Reported measurements

- SiO2 (quartz, rotated AT-cut plate axes, not standard crystal axes): piezoelectric coefficient e12 (measured) -0.15233 C/m²